HoMo₆S₈ is metallic, so its band gap is 0 eV. GaMo₃ is a metal (Eg = 0 eV). What is the band gap of OsMo? It has none, as it is a metal. What is the band gap of Mo₆Te₈? It has none, as it is a metal. Mo₆S₃Br₆ is a semiconductor with a band gap of 1.64 eV. The band gap of Mo0.5Ru0.5 is 0 eV, as it is metallic.